Values from experiment

Task: give the experimental result for FeCO3 (siderite, isotropic polycrystalline average).
Answer: Poisson's ratio 0.32

Task: give the experimental result for YbF3.
Answer: Poisson's ratio 0.28

Task: give the experimental result for Al2O3 (sapphire).
Answer: Poisson's ratio 0.23

Task: give the experimental result for Si3N4 (ceramic, hot pressed, 99-100% dense, with sintering additives).
Answer: Poisson's ratio 0.27

Task: give the experimental result for SrCl2 (Fm-3m, fluorite, isotropic Hill average from single-crystal elastic constants, 298 K).
Answer: Poisson's ratio 0.33

Q: What Poisson's ratio has been measured for Co?
A: 0.3.

Task: give the experimental result for Pt0.552Rh0.448 (30 wt% Rh, 298 K).
Answer: Poisson's ratio 0.32

Task: give the experimental result for Al (fcc, load along [110], transverse strain along [1-10]; from measured elastic constants, along [110], 300 K).
Answer: Poisson's ratio 0.27

Q: What Poisson's ratio has been measured for PbSe (from measured sound speeds, 300 K)?
A: 0.29.

Task: give the experimental result for SnTe.
Answer: Poisson's ratio 0.3

Task: give the experimental result for Mg2Al4Si5O18 (ceramic, cordierite, dense ceramic).
Answer: Poisson's ratio 0.25

Task: give the experimental result for Al2Si2O5(OH)4 (kaolinite).
Answer: Poisson's ratio 0.32

Task: give the experimental result for SiC (ceramic).
Answer: Poisson's ratio 0.17

Task: give the experimental result for V2O3 (R-3c, α-Al2O3 type (trigonal), Hill average, 298 K).
Answer: Poisson's ratio 0.29

Task: give the experimental result for Mo.
Answer: Poisson's ratio 0.29

Task: give the experimental result for Si (298 K).
Answer: Poisson's ratio 0.24

Q: What Poisson's ratio has been measured for NaF (Fm-3m)?
A: 0.24.

Q: What Poisson's ratio has been measured for SrF2?
A: 0.25.

Task: give the experimental result for SiC (ceramic, hot pressed).
Answer: Poisson's ratio 0.17

Q: What Poisson's ratio has been measured for Bi6Cu2Se3.2Cl0.8O6 (polycrystal)?
A: 0.26.

Q: What Poisson's ratio has been measured for KAlSi3O8 (K-feldspar)?
A: 0.29.

Q: What Poisson's ratio has been measured for Zn (polycrystal, rolled or cast)?
A: 0.25.

Task: give the experimental result for Ni.
Answer: Poisson's ratio 0.3

Task: give the experimental result for Hf (293 K).
Answer: Poisson's ratio 0.26

Q: What Poisson's ratio has been measured for ZnS (Cleartran)?
A: 0.28.

Task: give the experimental result for UO2 (ceramic, density 10.37 g/cm3).
Answer: Poisson's ratio 0.3

Task: give the experimental result for SrTiO3.
Answer: Poisson's ratio 0.24

Task: give the experimental result for MgO (ceramic, typical, dense ceramic).
Answer: Poisson's ratio 0.21

Q: What Poisson's ratio has been measured for ZrN (cubic)?
A: 0.25.

Task: give the experimental result for TlCdF3 (Pm-3m, perovskite (cubic), Hill average from single-crystal constants, 298 K).
Answer: Poisson's ratio 0.33

Task: give the experimental result for Al2O3 (ceramic, 99.9% pure, translucent).
Answer: Poisson's ratio 0.22

Task: give the experimental result for Al2O3 (R-3c, sapphire, 298 K).
Answer: Poisson's ratio 0.25